Measured properties

Tl2Cu(SeO4)2(H2O)6 (at 589 nm, least principal value) by measurement -> refractive index 1.6396
BaTiGe3O9 (at 589 nm, hexagonal, benitoite-like superstructure, quenched, along c, 298 K) by measurement -> refractive index 1.886
KClO3 (P21/m, greatest principal value) by measurement -> refractive index 1.524
CaMnFe(PO4)2(OH)(H2O)4 (Pbca, at 589 nm, manganosegelerite, least principal value) by measurement -> refractive index 1.657
Si (solar spectrum range) by measurement -> refractive index 3.5
Ge (at 6250 nm) by measurement -> refractive index 4.01
PbO (at 671 nm, massicot, least principal value) by measurement -> refractive index 2.51
PbF2 (film, approximate, at midpoint of transparency range) by measurement -> refractive index 1.73
AlO(OH) (at 589 nm, boehmite, greatest principal value) by measurement -> refractive index 1.665
Na2Al2Si3O10(H2O)2 (at 671 nm, natrolite, least principal value) by measurement -> refractive index 1.4758
K2Ca(CO3)2 (P63/mmc, at 589 nm, fairchildite, along c) by measurement -> refractive index 1.498
Ca6Al2Si3O15(H2O)32 (at 589 nm, along c) by measurement -> refractive index 1.479
NaAlSi3O8 (at 589 nm, monalbite, high-temperature form, least principal value) by measurement -> refractive index 1.523
KNbO3 (at 633 nm, ferroelectric mm2 phase, along b) by measurement -> refractive index 2.329
Al (at 365 nm) by measurement -> refractive index 0.408
Al2O3 (at 643.85 nm, along c, 297 K) by measurement -> refractive index 1.7573
Si (wavelength not stated; range 1.1-10 um) by measurement -> refractive index 3.42
LiNbO3 (at 532 nm, trigonal, congruent melt, in the basal plane) by measurement -> refractive index 2.324
BeSO4(H2O)4 (at 589 nm, in the basal plane) by measurement -> refractive index 1.4714
NaPO3 (amorphous, at 589 nm) by measurement -> refractive index 1.4847
MnFe2(PO4)2(OH)2(H2O)4 (P21/c, at 589 nm, earlshannonite, least principal value) by measurement -> refractive index 1.696
TiO2 (rutile) by measurement -> refractive index 2.7
CaCO3 (R-3c, at 1014 nm, calcite, least principal value) by measurement -> refractive index 1.4801
BeO (P63mc, at 589 nm, bromellite (wurtzite type)) by measurement -> refractive index 1.719
SiC (at 600 nm, 4H) by measurement -> refractive index 2.64
GaN (P63mc, at 367 nm, wurtzite, at 3.38 eV) by measurement -> refractive index 2.67
Na2CO3 (at 589 nm, least principal value, 298 K) by measurement -> refractive index 1.415
AgInSe2 (at 1050 nm, in the basal plane) by measurement -> refractive index 2.8265
LiNbO3 (at 500 nm, in the basal plane) by measurement -> refractive index 2.341
TlCl (at 10000 nm, cubic) by measurement -> refractive index 2.193
Au (at 589 nm, 300 K) by measurement -> refractive index 0.18
SiO2 (amorphous, Er- or Yb-doped silica fiber, typical value) by measurement -> refractive index 1.46